formula	unit cell (lab-measured)
SnS (GeS type, Pnma setting)	a = 11.2 Å, b = 3.99 Å, c = 4.34 Å
Th (Fm-3m, α, fcc, 298 K)	a = 5.09 Å
CuAlTe2 (I-42d, chalcopyrite)	a = 5.96 Å, c = 11.78 Å
CuIn5Se8 (F-43m, film, sphalerite, cubic sphalerite subcell, spray pyrolysis)	a = 5.8 Å
Be13Zr (Fm-3c, D2_3)	a = 10.04 Å
CrF3 (R-3c, trigonal)	a = 4.98 Å, c = 13.22 Å
PuF6	a = 9.89 Å, b = 8.96 Å, c = 5.2 Å
IrSn2 (Fm-3m, fluorite type)	a = 6.34 Å
Ca2.25Si3O7.5(OH)1.5(H2O) (tobermorite, orthorhombic sub-cell, true a and b doubled)	a = 5.59 Å, b = 3.7 Å, c = 22.78 Å
Cr23C6 (face-centred cubic)	a = 10.66 Å
Pt3Sn (Fm-3m, rustenburgite)	a = 3.99 Å
Cs (Im-3m, bcc, equilibrium value at absolute zero)	a = 6.05 Å